Band-gap energy
- BiPd₂: 0 eV
- Bi₂Pd: 0 eV